{"formula": "TiO2 (at 589.3 nm, in the basal plane)", "source": "experimental", "refractive index": 2.613}
{"formula": "Al (at 12.4 nm)", "source": "experimental", "refractive index": 0.9906}
{"formula": "KAlSiO4 (at 589 nm, kaliophilite, hexagonal, along c)", "source": "experimental", "refractive index": 1.527}
{"formula": "SiO2 (at 650 nm, alpha-quartz, along c, 298 K)", "source": "experimental", "refractive index": 1.55}
{"formula": "BaCO3 (at 589 nm, middle principal value)", "source": "experimental", "refractive index": 1.676}
{"formula": "GaN (extrapolated to infinite wavelength)", "source": "experimental", "refractive index": 2.3}
{"formula": "Al2(SO4)(OH)4(H2O)7 (at 589 nm, aluminite, Green River specimen, greatest principal value)", "source": "experimental", "refractive index": 1.47}
{"formula": "Mg3Mn3B2O10 (P21/m, at 589 nm, pinakiolite, middle principal value)", "source": "experimental", "refractive index": 2.05}
{"formula": "CaSO4 (at 589 nm, anhydrite, mineral)", "source": "experimental", "refractive index": 1.58}
{"formula": "Na2Al2Si3O10(H2O)2 (at 589 nm, natrolite, least principal value)", "source": "experimental", "refractive index": 1.4754}
{"formula": "H2O (at 3200 nm, ice, 150 K)", "source": "experimental", "refractive index": 2.07}
{"formula": "CaSe (at 589 nm, cubic)", "source": "experimental", "refractive index": 2.274}
{"formula": "CdS (at 589 nm, hexagonal, point group 6mm, in the basal plane)", "source": "experimental", "refractive index": 2.501}
{"formula": "Ag3SbS3 (at 1060 nm, along c, 293 K)", "source": "experimental", "refractive index": 2.67}
{"formula": "Na3K(PO3)4 (at 589 nm, greatest principal value)", "source": "experimental", "refractive index": 1.514}
{"formula": "GaAs (at 1000 nm)", "source": "experimental", "refractive index": 3.6}
{"formula": "FeO (Fm-3m, at 589 nm, rock-salt (NaCl structure))", "source": "experimental", "refractive index": 2.32}
{"formula": "Be3Al2Si6O18 (P6/mcc, at 589 nm, beryl, in the basal plane)", "source": "experimental", "refractive index": 1.584}
{"formula": "NaCl (at 10600 nm)", "source": "experimental", "refractive index": 1.488}
{"formula": "TiO1.79 (film, at 632.8 nm, ALD at 150 C, as deposited)", "source": "experimental", "refractive index": 2.225}
{"formula": "Pb4SiO6 (at 589 nm, α, middle principal value)", "source": "experimental", "refractive index": 2.34}
{"formula": "BaAl2O4(H2O)4 (at 589 nm, greatest principal value)", "source": "experimental", "refractive index": 1.65}
{"formula": "H2(UO2)2(AsO4)2(H2O)8 (P4/nmm, at 589 nm, troegerite, synthetic, in the basal plane)", "source": "experimental", "refractive index": 1.612}
{"formula": "Mn9Al2Si8O24(OH)8 (P-1, at 589 nm, akatoreite, least principal value)", "source": "experimental", "refractive index": 1.698}